- W (Im-3m, bcc, approximate, commercially pure metal, 294 K): Young's modulus (experimental) 414 GPa